formula, source, bulk modulus [GPa]
"BeO (P63mc, room temperature or extrapolated to static limit)", experimental, 214
"LiCl (Fm-3m, rock salt, adiabatic, 300 K)", experimental, 28.73
"Mg2SiO4 (β, adiabatic, Voigt-Reuss-Hill average, 298 K)", experimental, 174
"CsBr (Pm-3m, CsCl structure, adiabatic, 298 K)", experimental, 15.9
"Mg2SiO4 (Pnma, forsterite)", experimental, 130
"Bi1.8Pb0.4Sr1.85Ca2.05Cu3O10 (107 K superconducting phase, tetragonal cell assumed)", experimental, 73
"Ni2SiO4 (Fd-3m, powder, spinel, isothermal, Birch-Murnaghan fit, 298 K)", experimental, 214
"Ta (Im-3m, bcc, adiabatic, 300 K)", experimental, 192
"Nb (from measured single-crystal elastic constants, 143 K)", experimental, 162.1
Ag0.9683Sn0.0317 (298 K), experimental, 101.8
Ar (solid), experimental, 2.5
"Na2Mg3Al2Si8O22(OH)2 (glaucophane, linear P-V fit)", experimental, 96
"Ar (fcc, 0 K)", experimental, 2.9
"CsCdF3 (Pm-3m, cubic perovskite, adiabatic, from single-crystal elastic constants, 298 K)", experimental, 63.31
Al (approximate), experimental, 70
"TlS (R-3m, polycrystal, α-NaFeO2 type (TlS II), 298 K)", experimental, 47.5
"ZnS (cubic, from single-crystal elastic constants, 293 K)", experimental, 76.5
"FeO (P63/mmc, B8 (NiAs type), nonstoichiometric FexO, high-pressure phase, extrapolated to zero pressure, 900 K)", experimental, 172
YSb, experimental, 58
Na0.1Ca0.9Al1.9Si2.1O8 (plagioclase), experimental, 82
"Cu (fcc, from measured elastic constants)", experimental, 138.33
"Al2O3 (adiabatic, 1300 K)", experimental, 232.6
"Mg0.88Fe0.12SiO3 (perovskite, isothermal, fit includes earlier MgSiO3 data to 10 GPa, 298 K)", experimental, 266
"FeAl (isothermal, 298 K)", experimental, 138
"KCl0.402Br0.598 (Fm-3m, rock salt, adiabatic, from single-crystal constants, 298 K)", experimental, 16.3
Al, experimental, 72.8
"UO2 (Fm-3m, powder, fluorite, isothermal)", experimental, 210
"FeCO3 (R-3c, siderite)", experimental, 123.7
"Cr2O3 (R-3c, α-Al2O3 type (trigonal), adiabatic, Hill average, 293 K)", experimental, 233.9
"Cs0.89(Fe2.97Fe0.03)(Si3.08Fe0.90Al0.02)O10(OH)2 (C2/m, Cs-tetra-ferri-annite)", experimental, 26
Al2U, experimental, 83
"ThO2 (Fm-3m, fluorite)", experimental, 193